Values from experiment

Task: give the experimental result for KCl (lattice part, at melting point, extrapolated from high-temperature data).
Answer: thermal conductivity 1.2 W/(m K)